Values from experiment

NaH3(SeO3)2 (I, alternative axes a'=a+c, b'=-b, c'=-c, 298 K) by measurement -> monoclinic angle β 91 °
CaTiSiO5 (sphene) by measurement -> monoclinic angle β 120 °